Reported measurements

- Zn (calorimetric): Debye temperature (experimental) 220 K
- Ga (low-temperature value): Debye temperature (experimental) 320 K
- Ge (calorimetric, 200 K): Debye temperature (experimental) 370 K
- Ni (zero-temperature value, extrapolated from 4 K, elastic): Debye temperature (experimental) 475.98 K
- Cu (from data between half the Debye temperature and the Debye temperature, calorimetric): Debye temperature (experimental) 320 K
- Yb (α, elastic, 0 K): Debye temperature (experimental) 118 K
- Zn (high-temperature value, from about a third of theta to theta, resistivity): Debye temperature (experimental) 175 K
- Co2Sc (Fd-3m, MgCu2 type, extrapolated to 0 K, calorimetric): Debye temperature (experimental) 457 K
- Co2SiO4 (derived from measured elastic moduli at T, elastic, 700 K): Debye temperature (experimental) 538 K
- Ta: Debye temperature (experimental) 225 K
- Sn (Fd-3m, grey, Debye fit where heat capacity is half the Dulong-Petit value, calorimetric): Debye temperature (experimental) 260 K
- NiH: Debye temperature (experimental) 366 K